## Si (p-type)
Measured results
electron affinity: 4.15 eV

## C (Fd-3m, diamond, clean surface)
Measured results
electron affinity: 0.6 eV

## InP ((100) face, cleaned and annealed surface)
Measured results
electron affinity: 4.3 eV

## Si (diamond, 298 K)
Measured results
electron affinity: 4.01 eV

## C (Fd-3m, (111) face, diamond)
Measured results
electron affinity: 0.38 eV

## Na2KSb (film, without caesium, approximate)
Measured results
electron affinity: 1 eV

## PbSe
Measured results
electron affinity: 4.2 eV

## CuSbS2 (film, chalcostibite)
Measured results
electron affinity: 3.43 eV

## GaP
Measured results
electron affinity: 3.8 eV

## BaSe (cubic, 298 K)
Measured results
electron affinity: 0.95 eV

## Cu2S (p-type)
Measured results
electron affinity: 4.25 eV

## GaAs
Measured results
electron affinity: 4.1 eV

## Si (p-type, 200 nm wires)
Measured results
electron affinity: 4.05 eV

## Nb2O5
Measured results
electron affinity: 4.25 eV

## Si (Fd-3m, diamond, called work function in source, conduction band minimum to vacuum)
Measured results
electron affinity: 4.05 eV

## AlSb (revised for more recent band gap values)
Measured results
electron affinity: 3.64 eV

## CeO2 (from conduction band minimum versus vacuum)
Measured results
electron affinity: 4 eV

## Ga2O3 (β, unintentionally doped)
Measured results
electron affinity: 4 eV

## In2O3
Measured results
electron affinity: 4.3 eV

## Cs2Te (p-type)
Measured results
electron affinity: 0.2 eV

## InAs (F-43m, zinc blende)
Measured results
electron affinity: 5.06 eV

## GaN
Measured results
electron affinity: 4 eV

## Cs2O (approximate, layer in S-1 photocathode)
Measured results
electron affinity: 0.6 eV

## Si (298 K)
Measured results
electron affinity: 4.03 eV

## Na2KSb (cesium-treated photocathode)
Measured results
electron affinity: 0.55 eV

## Xe (solid, from V0 = gap minus photoemission threshold)
Measured results
electron affinity: 0.4 eV

## Ar (solid, from conduction band minimum V0 relative to vacuum, 82 K)
Measured results
electron affinity: -0 eV

## GaN ((0001) face, n-type, residual surface oxygen and carbon)
Measured results
electron affinity: 3.3 eV

## Cu2S (p-type)
Measured results
electron affinity: 4.2 eV

## C (diamond, hydrogen-terminated surface, approximate)
Measured results
electron affinity: -1.1 eV

## C ((111) face, diamond)
Measured results
electron affinity: 0.38 eV

## Al2O3
Measured results
electron affinity: 1.92 eV